Reported measurements

compound & method & diffusion prefactor D0 [cm²/s] \\
\hline
Bi2Te3 (C33, for Ag, in the basal plane, 373 to 773 K) & experiment & 0.0022 \\
Cu (for Cd, 1043 to 1343 K) & experiment & 0.935 \\
Fe (Im-3m, α, ferromagnetic, Arrhenius plot strongly curved, for Fe) & experiment & 0.5 \\
Ti (Im-3m, β (bcc), straight-line Arrhenius fit, for Nb) & experiment & 0.00029 \\
CoCr2O4 (for Cr, 1273 to 1673 K) & experiment & 300 \\
Mg2SiO4 (MgSiO3 buffered, for Si, along [100], 1523 to 1793 K) & experiment & 29.35 \\
ZrSiO4 (I41/amd, zircon, natural crystals, average, post-high-temperature steps, for He) & experiment & 0.46 \\
S (above 373 K, for S) & experiment & 2.8e+13 \\
Nb (Im-3m, bcc, self-diffusion, for Nb) & experiment & 1.3 \\
GaAs (for S) & experiment & 0.019 \\
Fe0.865Al0.135 (polycrystal, for Co) & experiment & 6.8 \\
Fe (Fm-3m, polycrystal, γ, for Mn, 1193 to 1553 K) & experiment & 0.16 \\
Ti (polycrystal, β, lower-energy term of two listed, for Fe, 1173 to 1873 K) & experiment & 0.0078 \\
Ge (interstitial solute, for He) & experiment & 0.0018 \\
Ti (Im-3m, β, above about 1200 C, for Nb) & experiment & 9.5 \\
Si (for As, 1223 to 1623 K) & experiment & 60 \\